| Material | Band gap (eV) |
|---|---|
| Cu3AsS4 | 1.24 |
| barium copper sulfide fluoride (BaCuSF) | 3.2 |